## Ag0.88Ce3GeS7 (hexagonal, along a)
Measured results
unit cell: a = 10.39 Å

## Ti2SC (polycrystal)
Measured results
unit cell: a = 3.21 Å, c = 11.22 Å

## B4C (R-3m, rhombohedral)
Measured results
unit cell: a = 5.62 Å, c = 12.12 Å

## HfOsP (P-62m, ordered Fe2P type)
Measured results
unit cell: a = 6.417 Å, c = 3.792 Å

## ErAs
Measured results
unit cell: a = 5.732 Å

## TmBa2Cu3O7 (nominal O7)
Measured results
unit cell: b = 3.86 Å

## TiS2
Measured results
unit cell: c = 5.688 Å

## CaSO4(H2O)2 (gypsum)
Measured results
unit cell: a = 6.285 Å, b = 15.208 Å, c = 5.678 Å